Reported measurements

CaF2 (Fm-3m, at 589 nm, fluorite, natural green gem) by measurement -> refractive index 1.4
CsNd(SO4)2(H2O)4 (P21/c, at 665 nm, greatest principal value) by measurement -> refractive index 1.6
Na2BaTi2(Si2O7)2 (at 589 nm, batisite, least principal value) by measurement -> refractive index 1.7
NH4H2PO4 (tetragonal, in the basal plane) by measurement -> refractive index 1.5